Reported measurements

- Cu6Fe2SnS8 (mawsonite, tetragonal): unit cell (measured) a = 7.597 Å
- Co2TiGa (Fm-3m, L2_1): unit cell (measured) a = 5.85 Å
- NbPSe (powder): unit cell (measured) a = 3.462 Å, b = 12.33 Å, c = 4.821 Å
- SrLaNiO4 (I4/mmm, K2NiF4 type): unit cell (measured) a = 3.8 Å, c = 12.51 Å